CsCdTbSe3 has a 2.67 eV band gap. CsZnPrTe3 exhibits a band gap of around 2.12 eV. How wide is the band gap in CsCdYSe3? It's 2.54 eV. What is the band gap of Cs2AgF4? It is approximately 2.2 eV. For cesium bismuthide, E_g = 0.5 eV. Cs2Hg3S4 has a 2.81 eV band gap.